Values from experiment

composition & method & activation energy of diffusion [eV] \\
\hline
SiO2 (amorphous, film, wet oxide, implanted B, for B, 1323 to 1473 K) & experiment & 5.75 \\
Cu (for Cu) & experiment & 2 \\
Si (neutral-vacancy term, intrinsic, for As) & experiment & 3.44 \\
Si (for P) & experiment & 3.686 \\
Si (neutral vacancy component, for B) & experiment & 3.46 \\
GaAs (self-diffusion, arsenic pressure dependent, for As) & experiment & 3 \\
W (bcc, mean of literature values, for W) & experiment & 6 \\
Al (for Al) & experiment & 1.38 \\
MgO (periclase, self-diffusion, for O) & experiment & 2.71 \\
Si (diamond, interstitial oxygen, for O) & experiment & 2.56 \\
Cu (for Zn) & experiment & 1.9037 \\
Ni (for C) & experiment & 1.42 \\